Experimental results

compound	effective paramagnetic moment (measured) [μB]
Er5Si4 (for Er)	9.9